compound, source, magnetic order
MnV2O4 (spinel), measured, ferrimagnetic
Ba2FeF6, measured, antiferromagnetic
"Co0.9Fe0.1 (amorphous, film)", measured, ferromagnetic
Er0.25Dy0.75 (basal plane helix), measured, antiferromagnetic
CsNiF3 (ferromagnetic chains coupled antiferromagnetically), measured, antiferromagnetic
"La0.25Ca0.75Mn0.93Cr0.07O3 (polycrystal, charge-ordered ground state)", measured, antiferromagnetic
Na5Co3F14 (chiolite), measured, ferrimagnetic
"LaMnO3 (A-type, ferromagnetic layers coupled antiferromagnetically)", measured, antiferromagnetic
"Nd0.5Sr0.5MnO3 (perovskite, charge/orbital-ordered state, zero field)", measured, antiferromagnetic
Sm (α-rhombohedral), measured, antiferromagnetic
"Mn (Fm-3m, γ (fcc), quenched, 298 K)", measured, antiferromagnetic
"La0.7Ca0.3MnO3 (film, epitaxial film 170 nm thick on LaAlO3)", measured, ferromagnetic
"In0.99Cr0.01N (film, wurtzite)", measured, ferromagnetic
"HoMo6S8 (reentrant superconductor, ferromagnetic below lower critical temperature)", measured, ferromagnetic
La0.9Sr0.1MnO3, measured, ferromagnetic
"Nd0.5Sr0.5MnO3 (CE-type, charge-ordered low-temperature state)", measured, antiferromagnetic
"CrB2 (P6/mmm, AlB2 type)", measured, antiferromagnetic
"CePt4Ge9Sb3 (Im-3, skutterudite)", measured, antiferromagnetic
TlNiF3 (6H hexagonal perovskite), measured, ferrimagnetic
"NdMo6S8 (R-3, Chevrel phase, rhombohedral)", measured, antiferromagnetic
"Ni0.5La0.5Fe12O19 (P63/mmc, magnetoplumbite (M))", measured, ferrimagnetic
Tb2O2S (P-3m1), measured, antiferromagnetic
"PrSn3 (Pm-3m, cubic)", measured, antiferromagnetic
Nd1.1Fe4B4, measured, ferromagnetic